composition & method & extinction coefficient \\
\hline
ZnTe (film, at 633 nm, evaporated, includes scattering loss) & experiment & 0.0026 \\
Al (film, at 550 nm) & experiment & 6 \\